Values from experiment

Task: give the experimental result for CrI2.
Answer: cohesive energy 2.6 eV per atom

Task: give the experimental result for KCl.
Answer: cohesive energy 3.2 eV per atom

Q: What cohesive energy has been measured for PtS2?
A: 4.2 eV per atom.

Task: give the experimental result for AsI3.
Answer: cohesive energy 1.8 eV per atom

Task: give the experimental result for K (heat of vaporization at room temperature, 298 K).
Answer: cohesive energy 0.95 eV per atom

Task: give the experimental result for NaCl (Fm-3m, rock-salt).
Answer: cohesive energy 3.3 eV per atom

Q: What cohesive energy has been measured for Rb (Im-3m, bcc)?
A: 0.85 eV per atom.

Q: What cohesive energy has been measured for Sc (P63/mmc, hcp)?
A: 3.9 eV per atom.

Q: What cohesive energy has been measured for Dy2O3 (cubic, atomization enthalpy at 298 K, 298 K)?
A: 6.6 eV per atom.

Q: What cohesive energy has been measured for Cr3C2 (orthorhombic, atomization energy from thermochemical data at 298 K, 298 K)?
A: 5.7 eV per atom.

Q: What cohesive energy has been measured for AlSb (F-43m, zincblende)?
A: 3.3 eV per atom.

Q: What cohesive energy has been measured for InSb (F-43m, zincblende)?
A: 2.8 eV per atom.